Values from experiment

Experiments find that Gd4.75Pr0.25Si3.2Sn0.8 (Pnma, polycrystal, Gd5Si4 type orthorhombic, minimum of dM/dT in 1.6 T field; minor GdSi-type phase present) has a Curie temperature of 299 K.
Experiments find that Gd0.5Ag0.5 (amorphous) has a Curie temperature of 100 K.
Experiments find that Ni50Mn35.5In14.5 (polycrystal, martensite, as-spun ribbon) has a Curie temperature of 185 K.
Experiment gives Co2TiSn a Curie temperature of 355 K.
Experiment gives Fe0.36Co0.64Si a Curie temperature of 23 K.
Experiment gives GdCo12B6 (R-3m) a Curie temperature of 158 K.
Experiments find that Gd80Au20 (amorphous) has a Curie temperature of 149.45 K.
Experiment gives ErFeNi4 a Curie temperature of 418 K.
Experiment gives Gd3Fe5O12 (Ia-3d, garnet) a Curie temperature of 566 K.
Experiment gives EuS (Fm-3m, NaCl type) a Curie temperature of 16 K.
Experiment gives ErCu3Fe4O12 (perovskite, ferrimagnetic, approximate) a Curie temperature of 240 K.
Experiment gives YCo12B6 a Curie temperature of 150 K.
Experiments find that DyRh4B4 (P42/nmc, CeCo4B4 type) has a Curie temperature of 10.7 K.
Experiment gives Gd a Curie temperature of 292.7 K.
Experiment gives Ni54.33Mn21.37Ga24.30 (powder, on cooling, after ordering anneal, in martensitic state) a Curie temperature of 310.3 K.
Experiments find that Fe74Cr6B20 (amorphous) has a Curie temperature of 450 K.